Values from experiment

[measured] W40Re40B20 (amorphous, metallic glass): Vickers hardness = 2400 kgf/mm²
[measured] Rh (polycrystal, annealed at 900 C): Vickers hardness = 120 kgf/mm²
[measured] Nb76Zr14Mo6Re4 (bcc): Vickers hardness = 331 kgf/mm²
[measured] TiC (cubic fcc, 298 K): Vickers hardness = 3200 kgf/mm²
[measured] MoSi2 (tetragonal): Vickers hardness = 1200 kgf/mm²
[measured] Au (99.99% purity, 673 K): Vickers hardness = 16 kgf/mm²
[measured] TiN (film, HV10, dense film sputtered at -40 V bias): Vickers hardness = 2270 kgf/mm²
[measured] Ni3B (load 0.05 kgf, 293 K): Vickers hardness = 1187 kgf/mm²
[measured] Fe70Si10B20 (amorphous, melt-spun wire): Vickers hardness = 1100 kgf/mm²
[measured] Fe3Si (Fm-3m, D03, annealed 100 h at 750 K): Vickers hardness = 537 kgf/mm²
[measured] NH4Al(SO4)2(H2O)12 (load 0.02 N, 10 s): Vickers hardness = 74.9 kgf/mm²
[measured] TiN (298 K): Vickers hardness = 1994 kgf/mm²